| composition | melting point [K], measured |
|---|---|
| PrBr3 | 966.15 |
| Tl2S | 721.15 |